Reported measurements

compound, source, Young's modulus [GPa]
ZrBe13 (1783 K), experimental, 68.9
BP, experimental, 324
"Al2O3 (ceramic, engineering ceramic)", experimental, 360
"Fe (α, along [111])", experimental, 276
"Nb (Im-3m, bcc, approximate, commercially pure metal, 294 K)", experimental, 110
"MoO3 (thin flake, from compression rippling, along a)", experimental, 44
"Si (polycrystal, 298 K)", experimental, 164
"Si3N4 (ceramic, sintered with Y2O3 additive, contains glass phase)", experimental, 276
SiC, experimental, 320
"Zn (polycrystal, rolled)", experimental, 90.32
"Si3N4 (ceramic, hot-pressed, representative value, 298 K)", experimental, 310
Be (hcp), experimental, 300
Be (bulk form), experimental, 300
"Be (hcp, in the basal plane)", experimental, 266
"Nb3Sn (film, electrodeposited coating on Nb foil, about 23.5-24.5 at.% Sn, 298 K)", experimental, 130
Zn (293 K), experimental, 92
CdTe (F-43m), experimental, 38.4
Al (approximate average value), experimental, 70
"B4C (value depends on density, 300 K)", experimental, 480
Si, experimental, 162
"SiC (ceramic, hot pressed)", experimental, 450
Hf, experimental, 137.9
"Si3N4 (ceramic, sintered with oxide additives, acicular grains)", experimental, 320
"SiC (ceramic, typical polycrystalline ceramic, density 3.16 g/cm3)", experimental, 422